- Nd0.5Sr0.5MnO3 (Pnma, orthorhombic perovskite, ferromagnetic to antiferromagnetic transition on cooling): Néel temperature (measured) 115 K
- FeBO3: Néel temperature (measured) 348 K
- NdTiO3 (G-type): Néel temperature (measured) 94 K
- MnO (Fm-3m, first-order transition): Néel temperature (measured) 125 K
- Nd2CuO4 (I4/mmm, T' (Nd2CuO4 type), approximate, Cu sublattice): Néel temperature (measured) 250 K
- CuCl0.67Br0.33LaNb2O7 (P4/mmm): Néel temperature (measured) 17 K
- Cr0.9992Fe0.0008: Néel temperature (measured) 310 K
- InMnO3 (hexagonal): Néel temperature (measured) 120 K
- Dy (paramagnet to helical antiferromagnet): Néel temperature (measured) 180 K
- NiCl2: Néel temperature (measured) 50 K
- CsCoBr3 (upper transition TN1, paramagnetic to partially disordered state): Néel temperature (measured) 28.4 K
- Fe3Si2O5(OH)4 (greenalite): Néel temperature (measured) 17 K
- Fe(N2H5)2(SO4)2: Néel temperature (measured) 6 K
- LaCrO3 (perovskite): Néel temperature (measured) 282 K
- (Mn0.99Ga0.01)2O3 (upper magnetic transition TN1): Néel temperature (measured) 78 K
- Cu3Nb2O8: Néel temperature (measured) 26 K
- TbCoO3 (Pnma, GdFeO3-type orthorhombic perovskite): Néel temperature (measured) 3.3 K
- CsCoCl3 (P63/mmc, ferrimagnetic below 9.2 K): Néel temperature (measured) 21 K
- BiFeO3 (approximate): Néel temperature (measured) 650 K
- Er3Ga5O12 (Ia-3d, garnet): Néel temperature (measured) 0.788 K
- GdMn2O5 (Pbam, approximate, onset of incommensurate magnetic order): Néel temperature (measured) 40 K
- KFeS2: Néel temperature (measured) 250 K
- Er0.9Ho0.1 (c-axis component orders (CAM); planar component orders at 77 K): Néel temperature (measured) 88 K
- CrPO4 (β, CrVO4 type): Néel temperature (measured) 22 K
- Ba2CoGe2O7 (P-421m, approximate): Néel temperature (measured) 7 K
- AgCrS2: Néel temperature (measured) 40 K
- UPt2Si2 (P4/nmm, CaBe2Ge2 type): Néel temperature (measured) 35 K
- Mn0.304Pd0.696 (long-period antiphase-domain superstructure): Néel temperature (measured) 235 K
- Tb2S3 (Pnma, α, Gd2S3 type, lower of two successive transitions): Néel temperature (measured) 3.5 K
- DyMnO3 (orthorhombic perovskite): Néel temperature (measured) 39 K
- Ce (β, cubic sites): Néel temperature (measured) 12.5 K
- FeO (Fm-3m, rock-salt, wuestite Fe_xO, nominally FeO): Néel temperature (measured) 198 K